Measured properties

Researchers measured K4Na2Ca9Al18(OH)36(PO3OH)12(PO4)6(H2O)8 (englishite) and found that its monoclinic angle β is 111 °.